Reported measurements

formula, source, magnetic order
FeV, experimental, ferromagnetic
"CrS1.17 (trigonal, below 153 K; ferrimagnetic above)", experimental, antiferromagnetic
"NdBaMn2O6 (A-site ordered double perovskite, A-type, moments in ab plane, below 235 K)", experimental, antiferromagnetic
BaVS3 (stoichiometric), experimental, antiferromagnetic
"USb (Type I, triple-k)", experimental, antiferromagnetic
UAsTe, experimental, ferromagnetic
"KFe3AlSi3O10(OH)2 (annite, ferromagnetic ab-planes stacked antiferromagnetically along c)", experimental, antiferromagnetic
NiS (semimetallic phase), experimental, antiferromagnetic
"Fe2O3 (R-3c, hematite, canted, weakly ferromagnetic above -10 C)", experimental, antiferromagnetic
"FeN (Fm-3m, γ‴, rock salt)", experimental, antiferromagnetic
"TbCu3Fe4O12 (Im-3, A-site-ordered quadruple perovskite)", experimental, antiferromagnetic
CsCrCl3, experimental, antiferromagnetic
YFeO3 (perovskite), experimental, antiferromagnetic
"Pr1Gd2Ga0.5Fe4.5O12 (Ia-3d, garnet)", experimental, ferrimagnetic
"Li3Ni2SbO6 (C2/m, polycrystal)", experimental, antiferromagnetic
Ho1.2Mo6S8 (Chevrel phase), experimental, ferromagnetic
"Er (low temperature, below an intermediate antiferromagnetic phase)", experimental, ferromagnetic
"FePd (P4/mmm, film, L1_0, 4.5 nm epitaxial film on MgO(100))", experimental, ferromagnetic
"FeF2 (P42/mnm, rutile, spins along tetragonal axis)", experimental, antiferromagnetic
FeCl2 (ferromagnetic layers coupled antiferromagnetically), experimental, antiferromagnetic
"La0.89Sr0.11MnO3 (Pnma, orthorhombic Pbnm, spins mainly along b)", experimental, ferromagnetic
"CoBr2 (P-3m1, CdI2 type)", experimental, antiferromagnetic
"Gd2.6Ce0.4Fe5O12 (Ia-3d, garnet)", experimental, ferrimagnetic
Ni3Mn (atomically ordered state; not ferromagnetic when disordered), experimental, ferromagnetic
"Fe3F8(H2O)2 (canted, weak ferromagnetic component)", experimental, antiferromagnetic
MnP (helical), experimental, antiferromagnetic
"UO2 (transverse triple-q, non-collinear)", experimental, antiferromagnetic
BiFeO3 (rhombohedrally distorted perovskite), experimental, antiferromagnetic
"UAsSe (P4/nmm, PbFCl type)", experimental, ferromagnetic
FeO (f.c.c.), experimental, antiferromagnetic
"Co2TiO4 (Fd-3m, spinel, coexists with low-temperature spin-glass behaviour)", experimental, ferrimagnetic
NpN (NaCl type), experimental, ferromagnetic